Experimental results

When CaC2 (tetragonal) is measured, the standard entropy is 70 J/(mol K).
When CdBr2 (298 K) is measured, the standard entropy is 137.24 J/(mol K).
When BaCl2 is measured, the standard entropy is 123.68 J/(mol K).
When Ag2ZnGeS4 (from equilibrium with GeS, Ge and ZnS, extrapolated from about 500 K, 298.15 K) is measured, the standard entropy is 343.1 J/(mol K).